Reported measurements

Measurements on Pt (from data near half the Debye temperature, calorimetric) yield a Debye temperature of 225 K.